Measurements on Cu (heat of atomisation) yield a cohesive energy of 340 kJ/mol.
By experiment, one obtains for Mg (enthalpy of sublimation to atoms) a cohesive energy of 150 kJ/mol.
By experiment, one obtains for Au a cohesive energy of 366 kJ/mol.
By experiment, one obtains for AuCl a cohesive energy of 526 kJ/mol.
Measurements on SnTe yield a cohesive energy of 568 kJ/mol.
Measurements on Na (Im-3m, A2 (bcc), enthalpy of sublimation at 298 K, 298 K) yield a cohesive energy of 107.1 kJ/mol.
By experiment, one obtains for Ta (bcc, enthalpy of formation of the gas, 298 K) a cohesive energy of 781.57 kJ/mol.
Measurements on Mo (atomisation enthalpy at 25 C, 298 K) yield a cohesive energy of 658.1 kJ/mol.